Measured properties

Measurements on InSb ((110) face) yield an electron affinity of 4.59 eV.